Values from experiment

| compound | density [g/cm³], experimental |
|---|---|
| MgAlBO4 (sinhalite, natural gem, from specific gravity) | 3.48 |
| CaPb2TeO6 (monoclinic, X-ray density) | 7.888 |
| UBi (tetragonal) | 13.6 |
| CsCaCl3 (Eu-doped) | 3 |
| Na4Mn(PO4)2 (293 K) | 2.7 |
| YAlO3 (perovskite) | 5.37 |
| Cu3N (Pm-3m, anti-ReO3) | 6.1 |
| Hg3TeBr4 (orthorhombic, calculated from X-ray cell) | 7 |